How wide is the bandgap in SbI₃? It's 2.3 eV. With a bandgap of around 0.4 eV, ZnSnSb₂ is a narrow-gap material.